Values from experiment

Q: What unit cell has been measured for (NH4)2SO4 (high-temperature form, paraelectric, setting Pmcn, 233 K)?
A: a = 5.98 Å, b = 10.61 Å, c = 7.76 Å.

Task: give the experimental result for SnCl2(H2O)2 (I, 297 K).
Answer: unit cell a = 9.33 Å, b = 7.25 Å, c = 8.97 Å

Task: give the experimental result for ZnRbPO4 (NH4LiSO4-type framework).
Answer: unit cell a = 8.86 Å, b = 5.41 Å, c = 8.96 Å

Q: What unit cell has been measured for GdSr2RuCu2O8 (P4/mmm, powder, tetragonal Gd-1212)?
A: a = 3.84 Å, c = 11.57 Å.

Q: What unit cell has been measured for (NH4)2Pr(NO3)5(H2O)4 (C2/c setting)?
A: a = 11.05 Å, b = 8.93 Å, c = 17.88 Å.

Task: give the experimental result for UTa2O8 (orthorhombic U3O8 type).
Answer: unit cell a = 6.41 Å, b = 11.1 Å, c = 3.95 Å

Q: What unit cell has been measured for Cr2MnS4 (spinel)?
A: a = 10.07 Å.

Task: give the experimental result for Ta4Fe4Si7 (I4/mmm, Co4Zr4Ge7 type).
Answer: unit cell a = 12.59 Å, c = 4.98 Å

Q: What unit cell has been measured for Mo0.2Re0.8 (I-43m, alpha-Mn type (A12), composition approximate)?
A: a = 9.55 Å.

Q: What unit cell has been measured for Al70Co15Ni10Tb5 (pentagonal quasicrystal, period along the fivefold axis, rapidly solidified)?
A: c = 4 Å.

Task: give the experimental result for BeI2 (orthorhombic).
Answer: unit cell a = 11.63 Å, b = 16.7 Å, c = 16.48 Å

Task: give the experimental result for Nb2C (α, orthorhombic).
Answer: unit cell b = 4.97 Å

Task: give the experimental result for LaAg (Pm-3m, polycrystal, CsCl type, 298 K).
Answer: unit cell a = 3.81 Å

Q: What unit cell has been measured for Tl2Ba2CaCu2O8 (polycrystal, Tl-2212, in multiphase sample, Tl-rich start, annealed 875 C and 800 C in air)?
A: a = 3.87 Å, c = 29.42 Å.

Task: give the experimental result for NaNO2 (ferroelectric orthorhombic, 299 K).
Answer: unit cell a = 5.39 Å, b = 5.58 Å, c = 3.57 Å

Q: What unit cell has been measured for Th2N2S (P-3m1, hexagonal La2O3 type)?
A: a = 4 Å.

Q: What unit cell has been measured for CuAl (η, orthorhombic, 49-50 at.% Al)?
A: a = 6.88 Å, b = 4.08 Å, c = 9.87 Å.

Q: What unit cell has been measured for AlAs (zincblende, 298 K)?
A: a = 5.66 Å.

Q: What unit cell has been measured for PrCo4BH3.8 (P6/mmm, CeCo4B type, 298 K)?
A: a = 5.3 Å, c = 7.25 Å.

Task: give the experimental result for Mn2CoAl (F-43m, inverse Heusler, arc-melted).
Answer: unit cell a = 5.84 Å

Task: give the experimental result for ZnEr6Si2S14 (hexagonal).
Answer: unit cell a = 9.71 Å, c = 5.59 Å

Q: What unit cell has been measured for Al2Si2O5(OH)4 (nacrite)?
A: a = 5.14 Å.

Task: give the experimental result for Mn26Si45 (Nowotny chimney ladder).
Answer: unit cell a = 5.51 Å, c = 113.36 Å

Task: give the experimental result for ZrO2 (tetragonal, synthetic, tetragonal form obtained on heating to 1000 C).
Answer: unit cell a = 5.07 Å, c = 5.17 Å